Values from experiment

- Fe1.76Ge (P63/mmc, ε, NiAs type): unit cell (experimental) a = 4.039 Å, c = 5.032 Å
- UBe13 (Fm-3c, powder, NaZn13 type, 250 K): unit cell (experimental) a = 10.26 Å
- Pu (beta, body-centered monoclinic, 463 K): unit cell (experimental) a = 9.284 Å, b = 10.463 Å, c = 7.859 Å
- Na6K2Al6Si6O24(SO4)(H2O)2 (P63, pitiglianoite): unit cell (experimental) a = 22.121 Å, c = 5.221 Å
- Sm0.4Yb0.6S (film, polycrystalline film): unit cell (experimental) a = 5.74 Å
- Lu10Ni9In20 (Ho10Ni9In20 type): unit cell (experimental) a = 13.155 Å, c = 8.993 Å
- CrB2 (P6/mmm, C32): unit cell (experimental) a = 2.973 Å, c = 3.071 Å
- Pb5(AsO4)3Cl (apatite): unit cell (experimental) a = 10.26 Å, c = 7.44 Å
- La2O2Bi3Ag0.9In0.1S6 (P4/nmm, polycrystal, nominal composition, 298 K): unit cell (experimental) a = 4.052 Å, c = 19.32 Å
- V2C (hexagonal): unit cell (experimental) a = 2.861 Å, c = 4.529 Å
- Cu2O (cubic): unit cell (experimental) a = 4.27 Å
- Ca2SnS4 (orthorhombic): unit cell (experimental) b = 8.23 Å
- Yb0.94Fe4Sb12 (Im-3, filled skutterudite): unit cell (experimental) a = 9.15 Å
- Ti7Br16 (orthorhombic): unit cell (experimental) a = 15.228 Å, b = 10.577 Å, c = 7.276 Å
- Ni0.3Zn0.7Fe2O4 (Fd-3m, powder, spinel): unit cell (experimental) a = 8.414 Å
- Tm (P63/mmc, hcp, 298 K): unit cell (experimental) a = 3.543 Å, c = 5.571 Å
- Li2Ca (P63/mmc, C14): unit cell (experimental) a = 6.248 Å, c = 10.23 Å
- Al0.68Sc0.32N (P63mc, film, wurtzite, epitaxial film on sapphire, after high-temperature annealing, 298 K): unit cell (experimental) a = 3.267 Å, c = 4.997 Å
- Pr2SnS5 (orthorhombic, axis setting with a > b): unit cell (experimental) a = 11.17 Å, b = 7.83 Å, c = 3.93 Å
- PrNiO3 (R-3c, powder, rhombohedral perovskite, 773 K): unit cell (experimental) a = 5.458 Å, c = 13.106 Å
- UPb3 (Pm-3m, AuCu3 type): unit cell (experimental) a = 4.793 Å
- CoSi (P213, FeSi type (B20)): unit cell (experimental) a = 4.443 Å
- CsZnHoTe3 (orthorhombic, 153 K): unit cell (experimental) a = 4.376 Å, b = 16.721 Å, c = 11.582 Å
- NbC (293 K): unit cell (experimental) a = 4.469 Å